Values from experiment

When PbCl2 (291 K) is measured, the formation enthalpy is -85.71 kcal/mol.

Researchers measured Zn3As2 (298 K) and found that its formation enthalpy is -32 kcal/mol.